{"formula": "U (polycrystal, gamma, for Fe, 1060 to 1263 K)", "source": "measured", "diffusion prefactor D0 [cm²/s]": 0.000269}
{"formula": "CsC24 (stage-2 graphite intercalation compound, for Cs)", "source": "measured", "diffusion prefactor D0 [cm²/s]": 0.00043}
{"formula": "Be (P63/mmc, hcp, for Be, 923 to 1473 K)", "source": "measured", "diffusion prefactor D0 [cm²/s]": 0.36}
{"formula": "GaSb (for Te, 593 to 923 K)", "source": "measured", "diffusion prefactor D0 [cm²/s]": 0.00038}
{"formula": "Pd (infinite H dilution, for H, 233 to 473 K)", "source": "measured", "diffusion prefactor D0 [cm²/s]": 0.0025}
{"formula": "Ti (polycrystal, β, low-activation-energy term of two-exponential fit, for Nb, 1273 to 1923 K)", "source": "measured", "diffusion prefactor D0 [cm²/s]": 0.0013}
{"formula": "Ge (for Ga, 827 to 1189 K)", "source": "measured", "diffusion prefactor D0 [cm²/s]": 140}
{"formula": "Th (dilute, below 1970 K, for N)", "source": "measured", "diffusion prefactor D0 [cm²/s]": 0.0021}